Hg₂Na is metallic, so its band gap is 0 eV. Rb₂Hg₃Sn₂S₈'s band gap is approximately 2.4 eV.